Experimental results

When YCo12B6 (18h site, 0.5 wt% 57Fe, for Fe, 298 K) is measured, the quadrupole splitting is 0.58 mm/s. Researchers measured FeS2 (Pa-3, pyrite, mineral in coal, for Fe, 298 K) and found that its quadrupole splitting is 0.61 mm/s. Researchers measured FeO(OH) (powder, akaganeite (β), doublet D1, Cl-containing, undoped, no urea, for Fe, 298 K) and found that its quadrupole splitting is 0.54 mm/s. Researchers measured KFe3AlSi3O10(OH)2 (annite, Fe2+ outer doublet, synthetic, for Fe, 295 K) and found that its quadrupole splitting is 2.56 mm/s. Researchers measured SnZn2O4 (Fd-3m, inverse spinel, Sn(IV) on B sites, for Sn) and found that its quadrupole splitting is 0.75 mm/s. Researchers measured Sm3Fe24.0Cr5.0 (Fe site group 4 of 5, for Fe, 4.2 K) and found that its quadrupole splitting is 0.01 mm/s. Researchers measured Nd2Fe11.96Si2.04B (4e site, for Fe, 85 K) and found that its quadrupole splitting is 0.147 mm/s. When K2OsO2(OH)4 (189Os 69.6 keV transition, given as e2qQ/4 of the 3/2 ground state, for Os) is measured, the quadrupole splitting is 1.39 mm/s. Researchers measured Fe2O3 (γ, magnetically split sextet, for Fe, 298 K) and found that its quadrupole splitting is 0.05 mm/s. Researchers measured BiFeO3 (rhombohedrally distorted perovskite, bulk, sextet 1 of two-sextet fit, for Fe, 298 K) and found that its quadrupole splitting is 0.34 mm/s. When Sr0.95Ca0.05Fe0.5Co0.5O2.67 (cubic perovskite, doublet C of three-doublet fit, for Fe, 298 K) is measured, the quadrupole splitting is 0.16 mm/s. When Pr2Fe14B (4e site, for Fe, 298 K) is measured, the quadrupole splitting is 0.42 mm/s. Researchers measured Fe3O4 (magnetite, low-temperature (below Verwey transition), octahedral Fe2+(I) site, for Fe, 78 K) and found that its quadrupole splitting is 1.5 mm/s. Researchers measured FeCO3 (R-3c, siderite, for Fe, 298 K) and found that its quadrupole splitting is 1.78 mm/s. When AuBr3 (liquid helium temperature, for Au) is measured, the quadrupole splitting is 1.5 mm/s. When KFeF3 (powder, for Fe, 4.2 K) is measured, the quadrupole splitting is 1.98 mm/s. Researchers measured SrFe10O19 (P63/mmc, powder, magnetoplumbite, 2b site, nominal Fe-deficient composition, for Fe, 298 K) and found that its quadrupole splitting is 2.22 mm/s. Researchers measured SrFe12O19 (2b site, for Fe, 300 K) and found that its quadrupole splitting is 2.3 mm/s. When Fe2N (epsilon, for Fe) is measured, the quadrupole splitting is 0.237 mm/s. Researchers measured SnS (for Sn, 78 K) and found that its quadrupole splitting is 0.93 mm/s. Researchers measured Na2Fe5Si8O24H2 (riebeckite, Fe2+ at M(1), for Fe, 298 K) and found that its quadrupole splitting is 2.83 mm/s. Researchers measured K2Ru(CN)5NO (average of several measurements, for Ru, 4.2 K) and found that its quadrupole splitting is 0.42 mm/s. Researchers measured CaLaBaCu2.88Fe0.12O7 (P4/mmm, doublet F/C, Fe at Cu(2) site, for Fe, 298 K) and found that its quadrupole splitting is 0.55 mm/s. Researchers measured Al2Te3O9 (for Te, 80 K) and found that its quadrupole splitting is 6.7 mm/s.